Reported measurements

Bi4Ti3O12 (powder, orthorhombic, calcined at 800 C) | experimental | unit cell a = 5.407 Å, b = 5.443 Å, c = 32.817 Å
Li10SnP2S12 (tetragonal, 298 K) | experimental | unit cell a = 8.751 Å, c = 12.799 Å
Np3Se5 | experimental | unit cell a = 12.24 Å, b = 8.43 Å, c = 7.72 Å
Cu3ScSe3 (P-3, trigonal) | experimental | unit cell a = 3.854 Å, c = 6.264 Å
RbCoF3 (Pm-3m, cubic perovskite) | experimental | unit cell a = 4.127 Å
Mn4Al2(CO3)(OH)12(H2O)3 (charmarite-3T) | experimental | unit cell a = 10.985 Å, c = 22.63 Å
MgNd2TiO6 (Pm-3m) | experimental | unit cell a = 3.9 Å
YB6 | experimental | unit cell a = 4.104 Å
NaYbS2 (R-3m, α-NaFeO2 type) | experimental | unit cell a = 3.902 Å, c = 19.91 Å
Ca10(PO4)6(OH)2 (monoclinic hydroxyapatite, P21/b setting, gamma = 120 deg, b = 2a) | experimental | unit cell a = 9.421 Å, c = 6.881 Å
K5ThF9 (β, orthorhombic) | experimental | unit cell a = 12.87 Å, b = 7.9 Å, c = 10.83 Å
MoS2 (1T, metastable phase, superstructure cell) | experimental | unit cell a = 5.6 Å
FeB2Mo2 (P4/mbm, Si2U3 type) | experimental | unit cell a = 5.782 Å, c = 3.148 Å
Ni10P3Sn5 (T3, triclinic Ni10P3Sn5 type) | experimental | unit cell b = 8.466 Å
Li3AlAs2 (orthorhombic CaF2 superstructure) | experimental | unit cell a = 11.87 Å, b = 11.98 Å, c = 12.11 Å
CdLu2S4 (Fd-3m, spinel) | experimental | unit cell a = 11 Å
K5V3F14 (chiolite type, tetragonal, 298 K) | experimental | unit cell a = 7.71 Å, c = 11.57 Å
Ca5Si6O16(OH)2 (tobermorite 9 Å (riversideite), C-centred true cell, disordered layer stacking) | experimental | unit cell a = 11.16 Å, b = 7.32 Å, c = 18.7 Å
Th (Fm-3m, fcc) | experimental | unit cell a = 5.089 Å
FeSbS (gudmundite) | experimental | unit cell a = 6.03 Å, b = 5.93 Å, c = 6.03 Å
KCrOF4 (powder, orthorhombic) | experimental | unit cell a = 13.24 Å, b = 10.31 Å, c = 8.32 Å
YbFeO3 (Pbnm setting) | experimental | unit cell a = 5.233 Å, b = 5.557 Å, c = 7.57 Å
Sn (I41/amd, tetragonal (A5)) | experimental | unit cell a = 5.81 Å
BaSO4 (barite, 298 K) | experimental | unit cell a = 8.848 Å, b = 5.441 Å, c = 7.132 Å